Laboratory data

- BaTiSi3O9 (at 589 nm, benitoite, greatest principal value): refractive index (measured) 1.804
- Ca2P2O7 (at 589 nm, α, greatest principal value): refractive index (measured) 1.605
- SiO2 (at 589 nm, hexagonal, in the basal plane): refractive index (measured) 1.544
- CaFe(SiO3)2 (at 589 nm, hedenbergite, middle principal value): refractive index (measured) 1.739
- KCa4FSi8O20(H2O)8 (at 589 nm, apophyllite, optically negative sample, along c): refractive index (measured) 1.5429
- FeAsO4(H2O)2 (at 589 nm, scorodite, natural crystal, Tsumeb, Namibia, middle principal value): refractive index (measured) 1.796
- GaAs (infrared, high-frequency limit n_infinity, 300 K): refractive index (measured) 3.299
- NiCl2(H2O)6 (at 589 nm, least principal value): refractive index (measured) 1.53